Values from experiment

As measured, Si (n-type Si, contact is silicide formed by reaction of the metal, with Ta) is found to have a Schottky barrier for electrons of 0.59 eV.
Si (n-type; average where reported values spread, with Ca, 300 K) was studied experimentally, and its Schottky barrier for electrons equals 0.4 eV.
Si (assuming pure thermionic emission, with W, 300 K) was studied experimentally, and its Schottky barrier for electrons equals 0.67 eV.
As measured, GaAs ((-1-1-1) face, n-type, CE surface, with Au, 300 K) is found to have a Schottky barrier for electrons of 0.93 eV.
InP (n-type, metal deposited at 300 K substrate temperature, with Pd) was studied experimentally, and its Schottky barrier for electrons equals 0.48 eV.
HfO2 (film, thick HfO2 on thin SiO2, zero-field extrapolation, with TiN) was studied experimentally, and its Schottky barrier for electrons equals 2.55 eV.
As measured, GaAs ((110) face, n-type, atomically clean surface, with Sn, 300 K) is found to have a Schottky barrier for electrons of 0.79 eV.
GaAs ((100) face, n-type, clean surface, with Sn) was studied experimentally, and its Schottky barrier for electrons equals 0.79 eV.
TiO2 (film, approximate, after annealing in air at 250 C, with Pt) was studied experimentally, and its Schottky barrier for electrons equals 0.9 eV.
PbO (with Pt, 300 K) was studied experimentally, and its Schottky barrier for electrons equals 0.95 eV.
As measured, Hg0.3Cd0.7Te ((111) face, I:KI:HBr etched surface, with Pd) is found to have a Schottky barrier for electrons of 0.706 eV.
Si (lightly doped n-type, with Ta) was studied experimentally, and its Schottky barrier for electrons equals 0.66 eV.